Values from experiment

## Ca2SiO4 (at 589 nm, β (larnite), monoclinic, greatest principal value)
Experimental results
refractive index: 1.736

## TeO2 (visible)
Experimental results
refractive index: 2.35